EuC6 (P63/mmc, first-stage intercalation compound, hexagonal) by measurement -> unit cell c = 9.74 Å